{"formula": "I2Cl6 (129I, relative to ZnTe; at liquid nitrogen temperature, for I)", "source": "measured", "isomer shift [mm/s]": 3.5}
{"formula": "SrFe12O19 (relative to Rh, 12k site, for Fe, 300 K)", "source": "measured", "isomer shift [mm/s]": 0.25}
{"formula": "FeSe2 (marcasite, centre shift vs Fe, octahedral Fe2+, for Fe, 298 K)", "source": "measured", "isomer shift [mm/s]": 0.39}
{"formula": "FeTiO3 (R-3, ilmenite, Fe2+, relative to metallic iron, for Fe, 298 K)", "source": "measured", "isomer shift [mm/s]": 1.1}